Measurements on Al2O3 (film, sputtered) yield a breakdown field of 8 MV/cm.